formula	unit cell (lab-measured)
LiAlSi2O6 (powder, α-spodumene)	a = 9.422 Å, b = 8.379 Å, c = 5.174 Å
Mg2Ni0.84Cu0.16 (P6222, polycrystal, Mg2Ni type, main phase in as-cast Mg24Ni10Cu2 alloy)	a = 5.216 Å, c = 13.354 Å
KFe7(PO4)5(OH)7(H2O)8 (meurigite)	a = 29.52 Å, b = 5.249 Å, c = 18.26 Å
GeO2 (P42/mnm, tetragonal)	a = 4.396 Å, c = 2.863 Å
Ca2Al1.5Fe1.5(SiO4)3OH (epidote, 298 K)	a = 8.89 Å, b = 5.63 Å, c = 10.19 Å
K0.8Ir4Sb11Sn (Im-3, powder, filled skutterudite)	a = 9.28 Å
ZrNI (powder, FeOCl type)	a = 4.114 Å, b = 3.724 Å, c = 9.431 Å
Mg2(UO2)(CO3)3(H2O)18 (bayleyite)	a = 26.65 Å, b = 15.3 Å, c = 6.53 Å
SmCo3B2 (P6/mmm, 298 K)	a = 5.079 Å
MoSi2 (P6222, CrSi2 type, low-temperature phase)	a = 4.605 Å, c = 6.56 Å
YOF (hexagonal)	c = 18.97 Å
Fe (Fm-3m, γ, fcc, phase stable at 906-1401 C)	a = 3.63 Å
UGaNi (P-62m, Fe2P type, 298 K)	c = 4.022 Å
FePS3 (FePS3 type)	a = 5.949 Å
Mn (P4132, β, above 710 C)	a = 6.315 Å
Fe3O4 (Fd-3m, spinel, cubic phase above Verwey transition)	a = 8.396 Å
Pb5Ge3O11 (P3, ferroelectric, trigonal P3)	a = 10.19 Å, c = 10.624 Å
NH4UF6 (orthorhombic)	a = 5.83 Å, b = 11.89 Å, c = 8.03 Å
UGaIr (P-62m, Fe2P type)	c = 3.944 Å
LaNi4BH0.9 (298 K)	a = 5.172 Å, c = 6.997 Å
FeSO4(H2O) (szomolnokite, synthetic)	a = 7.624 Å, c = 7.123 Å
Pt5InAs (tetragonal)	a = 3.997 Å, c = 7.055 Å
PtBi2 (Pa-3, C2 (pyrite type))	a = 6.683 Å
TiZn3 (cubic)	a = 3.94 Å